| Crystal | Energy gap (eV) |
|---|---|
| NdOs4As12 | 0 |
| LaOs4Sb12 | 0 |